Reported measurements

According to lab measurements, SiO2 (amorphous, 673 K) has a thermal conductivity of 0.019 W/(cm K).
According to lab measurements, HgSe (110 K) has a thermal conductivity of 0.055 W/(cm K).
According to lab measurements, C (Fd-3m, diamond, natural type IIa, 83 K) has a thermal conductivity of 120 W/(cm K).
According to lab measurements, Ti (at least 99.9% pure, 1200 K) has a thermal conductivity of 0.22 W/(cm K).
According to lab measurements, GaAs (300 K) has a thermal conductivity of 0.45 W/(cm K).
According to lab measurements, Ti (4.2 K) has a thermal conductivity of 0.048 W/(cm K).
According to lab measurements, GaN (approximate) has a thermal conductivity of 2 W/(cm K).
According to lab measurements, Cu (purity at least 99.9%, 1 K) has a thermal conductivity of 29 W/(cm K).
According to lab measurements, Y3Al5O12 (along [111], 473 K) has a thermal conductivity of 0.067 W/(cm K).
In the laboratory, UB4 (tetragonal, mean value) shows a thermal conductivity of 0.27 W/(cm K).
In the laboratory, Al2O3 (polycrystal, 98% dense, 99.5% pure, 1000 K) shows a thermal conductivity of 0.079 W/(cm K).
In the laboratory, MgAl7O11.5 (spinel, 126.47 K) shows a thermal conductivity of 0.33 W/(cm K).
According to lab measurements, Ta (500 K) has a thermal conductivity of 0.58 W/(cm K).
In the laboratory, Mn27Si47 (along c, 298 K) shows a thermal conductivity of 0.029 W/(cm K).
According to lab measurements, ZrC (ceramic, hot-pressed, 6.13 g/cm3, 11.0 wt% C, 1523.2 K) has a thermal conductivity of 0.37 W/(cm K).
According to lab measurements, CaTiO3 (335.2 K) has a thermal conductivity of 0.044 W/(cm K).
In the laboratory, Ge (lattice part, 77 K) shows a thermal conductivity of 3 W/(cm K).
According to lab measurements, C (Fd-3m, diamond, natural diamond, 293 K) has a thermal conductivity of 22 W/(cm K).
In the laboratory, Ga0.5In0.5As shows a thermal conductivity of 0.05 W/(cm K).
According to lab measurements, Ni (high-purity specimen, 1000 K) has a thermal conductivity of 0.72 W/(cm K).
According to lab measurements, Al2O3 (R-3c, corundum, along c, 298 K) has a thermal conductivity of 0.33 W/(cm K).
According to lab measurements, Al has a thermal conductivity of 2.4 W/(cm K).
In the laboratory, SiC (β) shows a thermal conductivity of 4.9 W/(cm K).
In the laboratory, Y3Al5O12 (Ia-3d, garnet, 293 K) shows a thermal conductivity of 0.11 W/(cm K).